RbCl (298 K) by measurement -> formation enthalpy -433 kJ/mol
Y2O3 (C, 298 K) by measurement -> formation enthalpy -1905.3 kJ/mol
AgSnSe2 (cubic, saturated solid solution based on AgSnSe2, extrapolated from 483-583 K, 298 K) by measurement -> formation enthalpy -124.9 kJ/mol
CaSiO3 (wollastonite, 298.15 K) by measurement -> formation enthalpy -1631.5 kJ/mol
Mn2SiO4 (Pnma, olivine, 298.15 K) by measurement -> formation enthalpy -1732.7 kJ/mol
CaO2 (I4/mmm, C11, 298.15 K) by measurement -> formation enthalpy -652.7 kJ/mol
Mg2Sn (Fm-3m, fluorite, 298 K) by measurement -> formation enthalpy -76.7 kJ/mol
MoCl5 by measurement -> formation enthalpy -530 kJ/mol